According to lab measurements, BN (cubic (c-BN)) has an elastic constant C44 of 480 GPa. In the laboratory, La3Ga5SiO14 (P321, langasite) shows an elastic constant C44 of 54 GPa. In the laboratory, EuF2 (Fm-3m, fluorite, 300 K) shows an elastic constant C44 of 30 GPa. According to lab measurements, MgO (cubic, 298 K) has an elastic constant C44 of 155 GPa. In the laboratory, Pd (fcc, 0 K) shows an elastic constant C44 of 71 GPa. In the laboratory, Al5SiO9.5 (mullite, 298 K) shows an elastic constant C44 of 111 GPa. According to lab measurements, Pd (fcc) has an elastic constant C44 of 71 GPa. According to lab measurements, K0.8Na0.2NbO3 (constant field, [001]c-poled multidomain crystal, effective 4mm symmetry, 298 K) has an elastic constant C44 of 79 GPa. According to lab measurements, Mo (Im-3m, bcc, 1273 K) has an elastic constant C44 of 99 GPa. In the laboratory, Zn (hexagonal, 295 K) shows an elastic constant C44 of 39 GPa. In the laboratory, (Pb0.94Sr0.06)(Ti0.47Zr0.53)O3 (ceramic, poled ceramic, constant field) shows an elastic constant C44 of 26 GPa. According to lab measurements, InSb (cubic, adiabatic, 298 K) has an elastic constant C44 of 30 GPa. According to lab measurements, Ni (298 K) has an elastic constant C44 of 116 GPa. In the laboratory, NH4Cl (solid, 250 K) shows an elastic constant C44 of 9.7 GPa. According to lab measurements, W (Im-3m, bcc) has an elastic constant C44 of 157 GPa. In the laboratory, Li (Im-3m, bcc, 78 K) shows an elastic constant C44 of 11 GPa. In the laboratory, Si (Fd-3m, diamond) shows an elastic constant C44 of 77 GPa. In the laboratory, AgBr (bromyrite, 299 K) shows an elastic constant C44 of 7.2 GPa. According to lab measurements, C (cubic) has an elastic constant C44 of 577 GPa. In the laboratory, CsI (adiabatic, 298 K) shows an elastic constant C44 of 6.2 GPa. In the laboratory, CsI (Pm-3m, CsCl structure, adiabatic, 298 K) shows an elastic constant C44 of 6.2 GPa. In the laboratory, Nb (Im-3m, bcc) shows an elastic constant C44 of 28 GPa. In the laboratory, CaF2 (77.4 K) shows an elastic constant C44 of 36 GPa. In the laboratory, PbS (galena, 298 K) shows an elastic constant C44 of 25 GPa. According to lab measurements, LiF (cubic, 298 K) has an elastic constant C44 of 63 GPa. According to lab measurements, FeS2 (Pa-3, pyrite, approximate) has an elastic constant C44 of 105 GPa. In the laboratory, NaF (cubic, 300 K) shows an elastic constant C44 of 28 GPa. In the laboratory, Au shows an elastic constant C44 of 45 GPa. In the laboratory, MgO (Fm-3m, NaCl type, adiabatic, 298 K) shows an elastic constant C44 of 156 GPa. According to lab measurements, Y (P63/mmc, hcp, 300 K) has an elastic constant C44 of 24 GPa. According to lab measurements, NaCl (halite, 290 K) has an elastic constant C44 of 13 GPa. In the laboratory, C (P63/mmc, graphite, basal-plane shear modulus) shows an elastic constant C44 of 3.9 GPa.